Reported measurements

- Al (high purity, annealed): shear modulus (measured) 26.2 GPa
- FeSiO3 (polycrystal, ferrosilite, polycrystalline average, 298 K): shear modulus (measured) 52 GPa
- KCl0.923Br0.077 (Fm-3m, rock salt, Hill average of single-crystal elastic constants, 298 K): shear modulus (measured) 9.23 GPa
- Ag (torsion modulus, rod axis along given direction, along [111]): shear modulus (measured) 19.32 GPa
- Ni (Fm-3m, fcc): shear modulus (measured) 85 GPa
- Tb: shear modulus (measured) 23.27 GPa
- Pb (approximate, sample dependent): shear modulus (measured) 5.4 GPa
- Au (along [100]): shear modulus (measured) 40.18 GPa
- Cu (quasi-isotropic, 298 K): shear modulus (measured) 45.07 GPa
- KCl (Fm-3m, sylvite, isotropic average, 298 K): shear modulus (measured) 9.4 GPa
- SrF2 (Fm-3m): shear modulus (measured) 34.5 GPa
- K2.8Li1.55Nb5.11O15 (tetragonal, Hill average of single-crystal constants, adiabatic, 298 K): shear modulus (measured) 62.87 GPa
- Al2O3 (ceramic, extrapolated to zero porosity, 298 K): shear modulus (measured) 165 GPa
- Mg2SiO4 (γ (γ-spinel)): shear modulus (measured) 119 GPa
- Sn: shear modulus (measured) 20.2 GPa
- KBr0.22I0.78 (Fm-3m, rock salt, Hill average of single-crystal constants, 300 K): shear modulus (measured) 6.26 GPa
- ZrC (ceramic, cubic, polycrystal average computed from measured single-crystal data, 293 K): shear modulus (measured) 170 GPa
- SiC (polycrystal, chemical vapour composite, beta-SiC seeded with alpha-SiC grains, 298 K): shear modulus (measured) 198 GPa
- Pd77.5Cu6Si16.5 (amorphous): shear modulus (measured) 31.4 GPa
- Y (hcp): shear modulus (measured) 25.5 GPa
- TiAl (γ, 298 K): shear modulus (measured) 75.7 GPa
- Pd: shear modulus (measured) 52.48 GPa
- Sn (tetragonal, angle as printed, along 45.7°): shear modulus (measured) 17.84 GPa
- ZnS (β): shear modulus (measured) 31.2 GPa